When Mg2SiO4 (forsterite, 1700 K) is measured, the elastic constant C23 is 63 GPa.